composition & method & elastic constant C23 [GPa] \\
\hline
KAl3Si3O10(OH)2 (muscovite, 298 K) & experiment & 22 \\